compound	refractive index (experimental)
ZnSe (transparent region)	2.45